According to lab measurements, CrSc2C3 has a unit cell of a = 14.11 Å, b = 5.81 Å, c = 3.27 Å.
According to lab measurements, Tl0.374Rb0.374Fe1.764Se2 (I4/mmm, powder, I4/mmm 122 phase, along c, 550 K) has a unit cell of c = 14.44 Å.
In the laboratory, N2H4 (solid, monoclinic) shows a unit cell of a = 3.56 Å, b = 5.78 Å, c = 4.53 Å.
According to lab measurements, ErBa2Cu3O7 (nominal O7) has a unit cell of c = 11.63 Å.
In the laboratory, Rb2S (Fm-3m, fluorite or antifluorite type) shows a unit cell of a = 7.67 Å.
In the laboratory, LaCrO3 (cubic, at transition to cubic, 1500 K) shows a unit cell of a = 3.92 Å.
According to lab measurements, Ge40.0Te5.3I8 (clathrate-I, bulk not uniform, Te/Ge-ordered domains) has a unit cell of a = 10.81 Å.
According to lab measurements, LaSi (FeB type) has a unit cell of a = 8.4 Å, b = 4.01 Å, c = 6.06 Å.
In the laboratory, YBa2Cu3O7 (orthorhombic 123) shows a unit cell of a = 3.82 Å.
According to lab measurements, LiNbO3 (trigonal) has a unit cell of a = 5.15 Å.
According to lab measurements, CsCuCl3 (P6122) has a unit cell of a = 7.22 Å, c = 18.18 Å.
According to lab measurements, (HgCl)3OCl (P213, cubic) has a unit cell of a = 9.22 Å.